formula, source, standard entropy [J/(mol K)]
CuSO4, measured, 109